Laboratory data

Task: give the experimental result for GdFeSi (P4/nmm, PbFCl type).
Answer: unit cell a = 4.001 Å, c = 6.798 Å

Q: What unit cell has been measured for MgCd0.4Zn0.6TiO4 (Fd-3m, powder, spinel)?
A: a = 8.545 Å.

Q: What unit cell has been measured for ScFe6Ge6 (HfFe6Ge6 type)?
A: a = 5.069 Å, c = 8.077 Å.

Task: give the experimental result for PbTi2S5 (orthorhombic).
Answer: unit cell a = 22.82 Å, b = 5.87 Å, c = 34.9 Å

Task: give the experimental result for Pb3Sm(PO4)3 (I-43d, powder, eulytite).
Answer: unit cell a = 10.305 Å

Task: give the experimental result for Zr4C2S2 (hexagonal).
Answer: unit cell a = 3.39 Å, c = 12.1 Å

Q: What unit cell has been measured for Au3Gd3Sb4 (I-43d, Au3Y3Sb4 type)?
A: a = 9.864 Å.

Q: What unit cell has been measured for CrCl2?
A: a = 6.624 Å.

Task: give the experimental result for Al30Mg40Zn30 (Im-3, cubic quasicrystal approximant).
Answer: unit cell a = 14.355 Å

Q: What unit cell has been measured for NbOCl2 (NbOCl2 type)?
A: a = 12.79 Å, b = 3.933 Å, c = 6.704 Å.

Q: What unit cell has been measured for Pb (polycrystal, 298 K)?
A: a = 4.95 Å.

Task: give the experimental result for La (P63/mmc, α, 293 K).
Answer: unit cell a = 3.76 Å, c = 12.143 Å

Q: What unit cell has been measured for Ag7.5Tl4.5Al12Si12O48 (Pm-3m, zeolite A)?
A: a = 12.256 Å.

Q: What unit cell has been measured for NdMnNi2 (hexagonal, CeNi3 type (assumed))?
A: a = 5.187 Å, c = 16.62 Å.

Task: give the experimental result for KB3H6O8 (163 K).
Answer: unit cell a = 15.54 Å, b = 6.821 Å, c = 14.273 Å

Task: give the experimental result for NiS (P63/mmc, B8 (NiAs type)).
Answer: unit cell a = 3.428 Å, c = 5.34 Å

Q: What unit cell has been measured for Fe7SiO10 (iscorite)?
A: a = 21.4 Å, b = 3.06 Å, c = 5.88 Å.

Q: What unit cell has been measured for P14Pt72Zn14 (P4/mmm, powder, AsPd5Tl type)?
A: a = 3.877 Å, c = 6.871 Å.

Task: give the experimental result for Si (bulk, 300 K).
Answer: unit cell a = 5.431 Å

Q: What unit cell has been measured for CuB(OH)4Cl (P4/n, bandylite)?
A: a = 6.14 Å, c = 5.58 Å.

Task: give the experimental result for YFe10.6V1.4 (I4/mmm, ThMn12 type).
Answer: unit cell a = 8.487 Å, c = 4.769 Å

Q: What unit cell has been measured for LiSrGaN2 (monoclinic, 173 K)?
A: a = 6.077 Å, b = 10.155 Å, c = 12.641 Å.

Q: What unit cell has been measured for Bi0.475Dy0.025Pb0.5Fe0.75Nb0.25O3 (P4mm, ceramic, tetragonal perovskite, 300 K)?
A: a = 3.99 Å, c = 4.026 Å.

Task: give the experimental result for K7.56Tl3.8(H2O)22.46Si24Al12O72 (P6/mmm, powder, perlialite (LTL zeolite), refined composition of natural sample).
Answer: unit cell a = 18.543 Å, c = 7.531 Å

Task: give the experimental result for ZnMnF6 (R-3, LiSbF6 type).
Answer: unit cell c = 13.29 Å

Task: give the experimental result for Tb2Mg3Zn3 (cubic).
Answer: unit cell a = 6.837 Å

Q: What unit cell has been measured for ZnSb (orthorhombic)?
A: a = 6.202 Å, b = 7.742 Å, c = 8.1 Å.

Task: give the experimental result for CaMg(B3O3(OH)5)2(H2O)6 (inderborite).
Answer: unit cell a = 12.137 Å, b = 7.433 Å, c = 19.234 Å

Q: What unit cell has been measured for Gd3Ga5O12 (Ia-3d, garnet, 1173 K)?
A: a = 12.472 Å.

Task: give the experimental result for KTiOAsO4.
Answer: unit cell a = 13.125 Å

Task: give the experimental result for PbK2(PO3)4 (long-chain polyphosphate).
Answer: unit cell a = 15.51 Å, b = 15.55 Å, c = 9.249 Å

Task: give the experimental result for Ce2Ir3Sb4 (polycrystal, sintered sample).
Answer: unit cell a = 16.182 Å, b = 4.564 Å, c = 10.964 Å